Researchers measured KOH (291 K) and found that its formation enthalpy is -102.02 kcal/mol.
When H2MoO4 (298 K) is measured, the formation enthalpy is -250 kcal/mol.
Researchers measured BeO (P63mc, wurtzite, 298 K) and found that its formation enthalpy is -146 kcal/mol.
When CuBr2 is measured, the formation enthalpy is -32.6 kcal/mol.
Researchers measured CsF (Fm-3m, rock salt) and found that its formation enthalpy is -127 kcal/mol.
Researchers measured LiI(H2O) and found that its formation enthalpy is -141.4 kcal/mol.
Researchers measured RuSi2 (298 K) and found that its formation enthalpy is -16 kcal/mol.
When NaBr (relative to gaseous bromine, 298 K) is measured, the formation enthalpy is -90.4 kcal/mol.
Researchers measured CaSO4 (anhydrite, 298 K) and found that its formation enthalpy is -343.5 kcal/mol.
Researchers measured Al(NO3)3(H2O)6 and found that its formation enthalpy is -680.7 kcal/mol.
When CuO (298 K) is measured, the formation enthalpy is -38.42 kcal/mol.
When Na3Hg2 (298 K) is measured, the formation enthalpy is -21.9 kcal/mol.
Researchers measured InN (298.15 K) and found that its formation enthalpy is -4.1 kcal/mol.
Researchers measured U2N3 (298 K) and found that its formation enthalpy is -169 kcal/mol.
When NpOCl2 (298 K) is measured, the formation enthalpy is -245.6 kcal/mol.
Researchers measured RbI3 (298 K) and found that its formation enthalpy is -82.8 kcal/mol.
Researchers measured CoCl2 (CdCl2 type, 298 K) and found that its formation enthalpy is -77.8 kcal/mol.
Researchers measured NaVO3 (298 K) and found that its formation enthalpy is -274.04 kcal/mol.
Researchers measured CoS and found that its formation enthalpy is -21 kcal/mol.
When MnSO4(H2O)1 (β, 298 K) is measured, the formation enthalpy is -322.2 kcal/mol.
Researchers measured LiClO4(H2O)1 (298 K) and found that its formation enthalpy is -166.6 kcal/mol.
Researchers measured ZrO(OH)2 (298 K) and found that its formation enthalpy is -357 kcal/mol.
When Ca(H2PO4)2 (precipitated, 298 K) is measured, the formation enthalpy is -744.4 kcal/mol.
Researchers measured C (diamond, 298 K) and found that its formation enthalpy is 0.453 kcal/mol.
When NaCa2Mg4Al3Si6O22(OH)2 (pargasite) is measured, the formation enthalpy is -3021.7 kcal/mol.
When P4O10 (hexagonal, 298 K) is measured, the formation enthalpy is -702.7 kcal/mol.
Researchers measured Gd2O3 (body-centred cubic, 298.15 K) and found that its formation enthalpy is -433.9 kcal/mol.
Researchers measured Hg2Cl2 (precipitated solid, 291 K) and found that its formation enthalpy is -63.15 kcal/mol.
Researchers measured AgP2 (298 K) and found that its formation enthalpy is -10.7 kcal/mol.
Researchers measured FeS (iron-rich pyrrhotite, 298 K) and found that its formation enthalpy is -23.9 kcal/mol.
When Cd(ONC)2 (298 K) is measured, the formation enthalpy is 37.7 kcal/mol.
When Ca2SiO4 (β, 298 K) is measured, the formation enthalpy is -551.5 kcal/mol.